Laboratory data

compound	defect level above the valence band (measured) [eV]
GaAs (acceptor, for Ag)	0.24
Si0.85Ge0.15 (film, donor, +/0 transition, relaxed epilayer, p-type B-doped, apparent activation energy, for divacancy)	0.14